Measurements on Au (8.77 at% Ag in Au, for Ag, 1079 to 1290 K) yield a diffusion prefactor D0 of 0.024 cm²/s.
Measurements on Cu (Fm-3m, A1, representative literature value, for Cu) yield a diffusion prefactor D0 of 0.2 cm²/s.